## MnO (Fm-3m, manganosite, green light)
Experimental results
refractive index: 2.19

## NaNO2 (at 435.8 nm, along b)
Experimental results
refractive index: 1.4212

## (NH4)2MnF5 (at 589 nm, least principal value)
Experimental results
refractive index: 1.452

## SiO (at 11000 nm)
Experimental results
refractive index: 2.75

## SiC (powder)
Experimental results
refractive index: 2.65

## CdGeP2 (at 12500 nm, along c, 300 K)
Experimental results
refractive index: 3.1332

## Cu (film, at 600 nm, evaporated copper)
Experimental results
refractive index: 0.186

## Be3Al2Si6O18 (at 589 nm, beryl, natural Maxixe-type gem, contains Cs and traces of Fe, Mn, along c)
Experimental results
refractive index: 1.572

## Bi4(GeO4)3 (eulytine, 298 K)
Experimental results
refractive index: 2.07

## NH4H2PO4 (at 589 nm, biphosphammite, tetragonal crystal)
Experimental results
refractive index: 1.529

## MoSe2 (P63/mmc, at 590 nm, 2H)
Experimental results
refractive index: 4.93

## Tl2Zn(SO4)2(H2O)6 (at 656 nm, monoclinic, greatest principal value)
Experimental results
refractive index: 1.6121

## B2O3 (amorphous, at 546.1 nm, 173 K)
Experimental results
refractive index: 1.469

## LiNbO3 (at 1064.2 nm, 5 mol% MgO-doped, Li/Nb = 0.97, in the basal plane)
Experimental results
refractive index: 2.2272

## BaSO4 (Pnma, at 397 nm, baryte, greatest principal value)
Experimental results
refractive index: 1.6656

## Si (infrared, 4.5 to 5.1 um region)
Experimental results
refractive index: 3.427